Measured properties

Mn2SiO4 (olivine, adiabatic, Hill average of single-crystal constants, 298 K) by measurement -> bulk modulus 129 GPa
Dy2O3 (Ia-3, polycrystal, Mn2O3 type, isothermal, 298 K) by measurement -> bulk modulus 150 GPa